Laboratory data

compound & method & refractive index \\
\hline
SiC (F-43m, 3C) & experiment & 2.48 \\
NaCa2Al5Si5O20(H2O)6 (at 589 nm, thomsonite, mineral, anisotropic) & experiment & 1.52 \\
Gd2(MoO4)3 (at 1064.2 nm, orthorhombic, least principal value) & experiment & 1.8142 \\
BaB2O4 (at 500 nm, β, in the basal plane, 298 K) & experiment & 1.6749 \\
CdTe (polycrystal, at 10000 nm) & experiment & 2.673 \\
BaTiO3 (at 589 nm, biaxial crystal, greatest principal value, 363 K) & experiment & 2.41 \\
K4Pu(SO4)4(H2O)2 (at 589 nm, greatest principal value) & experiment & 1.56 \\
LiInS2 (at 10000 nm, as-grown, greatest principal value) & experiment & 2.0703 \\